compound & method & bulk modulus [GPa] \\
\hline
MgO (adiabatic, Birch-Murnaghan fit) & experiment & 160 \\